Values from experiment

composition, source, activation energy of diffusion [kcal/mol]
"AgCl (pure, for Cl, 603 to 713 K)", lab-measured, 37
"Cu0.9892Ni0.0108 (for Cu, 1053 to 1163 K)", lab-measured, 48.9
"Ti (polycrystal, beta, high-energy term of two-exponential fit, for Co, 1173 to 1873 K)", lab-measured, 52.5
"Fe0.94Co0.06 (polycrystal, for Co, 1233 to 1493 K)", lab-measured, 76.8
"Zn0.9943Ag0.0057 (for Zn, along c, 593 to 688 K)", lab-measured, 21.95
"Fe0.706Ni0.247V0.047 (for Fe, 1273 to 1473 K)", lab-measured, 48
"Pb (for Pb, 423 to 593 K)", lab-measured, 25.52
"ThN (Fm-3m, polycrystal, rock-salt, chemical diffusion, for N, 2173 to 2673 K)", lab-measured, 99.4